Values from experiment

composition	Seebeck coefficient (measured) [μV/K]
TiN (298 K)	-7.8
Bi2S2.85Cl0.15 (polycrystal, 1.8e+19 carriers per cm³, n-type, textured, perpendicular to pressing direction, 298 K)	-83.932
Zn (273 K)	1.8
Ni (300 K)	-19
V3O5 (metallic phase above the metal-semiconductor transition, rounded characteristic value)	-20
Tl9BiTe6 (I4/mcm, polycrystal, 5e+19 carriers per cm³, p-type, 300 K)	185
Pd (100 K)	2